Experimental results

| compound | density [g/cm³], experimental |
|---|---|
| NaCl (defect-free crystal) | 2.2 |
| Cu3Sn (298 K) | 8.9 |